Experimental results

[measured] Bi2Sr2CaCu2O8 (underdoped): superconducting temperature = 67 K
[measured] TlSr2CaCu2O7 (nominal ideal oxygen content): superconducting temperature = 70 K
[measured] Nb3Ge (Pm-3n, A15, prepared by chemical vapor deposition): superconducting temperature = 23.6 K
[measured] SrTiO3 (4.1e+18 carriers per cm³, doped, low carrier density): superconducting temperature = 0.18 K